Measured properties

- Si (film, indicative value, depends on deposition): refractive index (experimental) 3.5
- K2OsO2Cl4 (I4/mmm, at 589.3 nm, tetragonal, in the basal plane): refractive index (experimental) 1.757